The band gap is 2.57 eV for CuLa3GeS7, 0 eV for LaRu2Si2, 0 eV for LaPt5, 0 eV for GeLaPt, 2.6 eV for CdLa2S4 and 8.7 eV for LaPO4.